Values from experiment

Q: What hyperfine field has been measured for GdFe3 (cubic site, for Gd, 4.2 K)?
A: 399 kOe.

Q: What hyperfine field has been measured for Fe3O4 (Fe(II), for Fe, 85 K)?
A: 470 kOe.

Task: give the experimental result for CrFe2Se4 (higher-field site of two Fe sites, magnetically ordered, for Fe).
Answer: hyperfine field 248 kOe

Q: What hyperfine field has been measured for Fe2(SO4)3 (monoclinic, Fe(2) site, for Fe, 4.2 K)?
A: 556 kOe.

Q: What hyperfine field has been measured for CuFeS2 (chalcopyrite, tetrahedral Fe3+ site, approximate, for Fe, 77 K)?
A: 370 kOe.

Q: What hyperfine field has been measured for Rh2MnGe (Fm-3m, L2_1 Heusler, dilute Cd impurity, 2 at% Ge replaced by In, for Cd, 293 K)?
A: 160 kOe.

Q: What hyperfine field has been measured for Mn5Ge3 (P63/mcm, D8_8, 4d site, for Mn, 4.2 K)?
A: 195 kOe.

Task: give the experimental result for Nd2Fe17N2.6 (18f site, 6-fold magnetic subgroup, for Fe, 85 K).
Answer: hyperfine field 318 kOe